Laboratory data

When Si (isotropic aggregate from single-crystal elastic data) is measured, the Poisson's ratio is 0.22.
When Fe (cubic, 298 K) is measured, the Poisson's ratio is 0.29.